Reported measurements

According to lab measurements, Ni (general grain boundary, 1333 K) has a grain-boundary energy of 0.866 J/m². In the laboratory, Ag (general high-angle grain boundary, mean, 1173 K) shows a grain-boundary energy of 0.377 J/m².